Experimental results

compound, source, defect level above the valence band [meV]
"Ge (singly ionized double acceptor, for Zn, 8 to 10 K)", lab-measured, 86.51
"GaAs (acceptor, one of two levels, for Li)", lab-measured, 50
"GaAs (acceptor, Ga site, optical, for Mg)", lab-measured, 28.4
"In0.12Ga0.88As (acceptor, thick unstrained layer, for C)", lab-measured, 24
"GaP (acceptor, for Cd)", lab-measured, 96.5
"GaAs (acceptor, approximate value, low concentration, for Be)", lab-measured, 30
"Ga0.85In0.15As0.12Sb0.88 (film, double acceptor, shallower level, for Ga antisite on Sb site)", lab-measured, 24
"SiC (6H, deep acceptor, thermal activation energy, tentative assignment, for D center (boron-related complex), 150 to 320 K)", lab-measured, 575
"SiC (6H, acceptor, h site, thermal activation energy, tentative assignment, for B, 150 to 320 K)", lab-measured, 360
"Ge (monovalent acceptor, for divacancy-hydrogen complex (V2H))", lab-measured, 80
"SiC (acceptor, for Al)", lab-measured, 191
"GaSb (acceptor, Sb site, for Si)", lab-measured, 9.4
"Si (acceptor, 0/-, substitutional, for In)", lab-measured, 155
"SiC (P63mc, 4H, acceptor, hexagonal Si site, for Al)", lab-measured, 198
"Si (Fd-3m, diamond, acceptor, substitutional, for Ga)", lab-measured, 72
"Si (donor, 0/+, for interstitial carbon-interstitial oxygen pair (CiOi))", lab-measured, 345
"GaN (film, acceptor, approximate, Mg+P co-implanted, for Mg)", lab-measured, 170
"In0.53Ga0.47As (acceptor, doping concentration 7e15 cm-3, for Cd)", lab-measured, 23.4
"GaN (acceptor, thermal activation energy, for Mg)", lab-measured, 150
"GaN (P63mc, wurtzite, acceptor, for Mg)", lab-measured, 260
"GaN (P63mc, film, wurtzite, acceptor, approximate, for Mg)", lab-measured, 250
"Si (acceptor, for B)", lab-measured, 45.83
"Ge (high-purity Ge grown in hydrogen, first of two levels, for divacancy-hydrogen complex)", lab-measured, 80
"GaP (acceptor, for Zn)", lab-measured, 70.4